Values from experiment

formula	magnetic anisotropy constant (measured) [MJ/m³]
CuFe2O4 (spinel, K1, 293 K)	-0.006